Laboratory data

NpFeGa5 (P4/mmm, HoCoGa5 type) | experimental | magnetic order antiferromagnetic
Fe3Si2O8 (laihunite, antiferromagnetic M2 sheets) | experimental | magnetic order antiferromagnetic
CoO (halite, tetragonally distorted) | experimental | magnetic order antiferromagnetic
PrFeO3 (orthorhombic distorted perovskite) | experimental | magnetic order antiferromagnetic
UN (Fm-3m, NaCl type, type AFM-I) | experimental | magnetic order antiferromagnetic
TmCrO3 (perovskite) | experimental | magnetic order antiferromagnetic
Ni(SO3F)2 (observed below 40 K) | experimental | magnetic order ferromagnetic
MnFe0.86Co0.09P0.51Si0.45B0.04 | experimental | magnetic order ferromagnetic
Co2TiSi | experimental | magnetic order ferromagnetic
YbFeO3 (perovskite) | experimental | magnetic order antiferromagnetic
Ca2MnO4 (K2NiF4 type, with weak ferromagnetism) | experimental | magnetic order antiferromagnetic
NiFe2O4 (Fd-3m, spinel, bulk) | experimental | magnetic order ferrimagnetic
DyPd2Sn (Fm-3m, L2_1 (Heusler)) | experimental | magnetic order antiferromagnetic
EuTe (second type order, as in MnO) | experimental | magnetic order antiferromagnetic
TbMnO3 | experimental | magnetic order antiferromagnetic
Ni5Zr (F-43m, AuBe5 type, weak ferromagnet) | experimental | magnetic order ferromagnetic